Experimental results

Measurements on Pt0.779Rh0.221 yield a melting point of 1850 °C.

By experiment, one obtains for TiC (Fm-3m) a melting point of 3020 °C.

Measurements on V2C yield a melting point of 2200 °C.

Measurements on B4C (rhombohedral, listed as melting or decomposition) yield a melting point of 2420 °C.

Measurements on KAlSiO4 yield a melting point of 1800 °C.

Measurements on HfB2 yield a melting point of 3347 °C.

By experiment, one obtains for Li (approximate) a melting point of 180 °C.

Measurements on Ag3AsS3 (R3c, proustite) yield a melting point of 480 °C.